Task: give the experimental result for Cr2Al11 (orthorhombic).
Answer: unit cell a = 24.8 Å, b = 24.7 Å, c = 30.2 Å

Task: give the experimental result for MnFeCrO4 (spinel).
Answer: unit cell a = 8.481 Å

Task: give the experimental result for HoN (Fm-3m, NaCl type).
Answer: unit cell a = 4.874 Å

Task: give the experimental result for LiAl(SiO3)2 (spodumene).
Answer: unit cell a = 9.474 Å, b = 8.39 Å, c = 5.219 Å

Task: give the experimental result for LaNiBN (tetragonal).
Answer: unit cell c = 7.582 Å

Task: give the experimental result for TbCl3(H2O)6 (298 K).
Answer: unit cell c = 7.88 Å

Q: What unit cell has been measured for Sm0.5Ca0.5MnO3 (polycrystal, orthorhombic perovskite, Pnma, 298 K)?
A: a = 5.441 Å, b = 7.567 Å, c = 5.383 Å.

Q: What unit cell has been measured for Na2Zn(SO4)2(H2O)4 (changoite, slightly deuterated)?
A: a = 5.536 Å, b = 8.249 Å, c = 11.078 Å.

Task: give the experimental result for CoSe1.5Sn1.5 (skutterudite).
Answer: unit cell a = 8.726 Å

Q: What unit cell has been measured for Cd0.7Co0.1Mg0.2Al2O4 (Fd-3m, spinel)?
A: a = 8.249 Å.

Task: give the experimental result for (Ag0.1Zn0.9)2Mg (hexagonal, long period structure).
Answer: unit cell a = 5.21 Å, c = 90.3 Å

Q: What unit cell has been measured for YFe10V2 (I4/mmm, ThMn12 type)?
A: a = 8.496 Å, c = 4.773 Å.

Task: give the experimental result for Rh0.4Co1.6MnSn (Fm-3m, L2_1 Heusler).
Answer: unit cell a = 6.047 Å

Task: give the experimental result for CdTe (F-43m, zincblende, 298 K).
Answer: unit cell a = 6.481 Å

Task: give the experimental result for PuO2 (powder, 244Pu isotope, 298 K).
Answer: unit cell a = 5.395 Å

Task: give the experimental result for Al2Ce (Fd-3m, C15 Cu2Mg type).
Answer: unit cell a = 8.064 Å

Task: give the experimental result for CaB2O4 (orthorhombic).
Answer: unit cell a = 6.19 Å, b = 11.6 Å, c = 4.28 Å

Task: give the experimental result for Y0.9Ca0.1Ba2Cu3O6.72 (polycrystal).
Answer: unit cell a = 3.839 Å, b = 3.878 Å, c = 11.746 Å

Task: give the experimental result for Mo3Ir (Pm-3n, Cr3Si type (A15)).
Answer: unit cell a = 4.973 Å

Q: What unit cell has been measured for K2BeO2 (monoclinic, unique axis c, gamma = 131 deg)?
A: a = 7.09 Å, b = 10.57 Å, c = 5.7 Å.

Q: What unit cell has been measured for (NH4)2MoS4 (orthorhombic)?
A: a = 9.576 Å, b = 6.991 Å, c = 12.21 Å.

Task: give the experimental result for CaC2 (tetragonal).
Answer: unit cell a = 3.87 Å, c = 6.37 Å

Task: give the experimental result for Fe2N (TiCu3 family, orthorhombic).
Answer: unit cell a = 5.51 Å

Task: give the experimental result for Ca10Mg2Al4(Si2O7)2(SiO4)5(OH)4 (idocrase).
Answer: unit cell a = 15.66 Å, c = 11.85 Å